## Ni (polycrystal, commercial purity 99.55% Ni, annealed)
Experimental results
Young's modulus: 214 GPa

## Pb (polycrystal, fcc)
Experimental results
Young's modulus: 24.23 GPa

## Fe82B18 (amorphous, zero magnetic field, stress relieved at 620 K, 400 K)
Experimental results
Young's modulus: 120 GPa

## Al (polycrystal, 99.5% purity, extruded at 350 C)
Experimental results
Young's modulus: 70.1 GPa

## Ba8Cu5Ge41 (clathrate, 298 K)
Experimental results
Young's modulus: 93 GPa

## Si3N4 (ceramic)
Experimental results
Young's modulus: 294 GPa

## W (same in all directions)
Experimental results
Young's modulus: 411 GPa

## Be (approximate handbook value)
Experimental results
Young's modulus: 287 GPa

## Al23O27N5 (ceramic, γ-AlON, cubic spinel structure)
Experimental results
Young's modulus: 315 GPa

## Ca5(PO4)3(OH) (ceramic, hydroxyapatite)
Experimental results
Young's modulus: 120 GPa

## Si (film, polycrystalline (polysilicon))
Experimental results
Young's modulus: 161 GPa

## YBa2Cu3O7 (orthorhombic, self-flux grown, 300 K)
Experimental results
Young's modulus: 182 GPa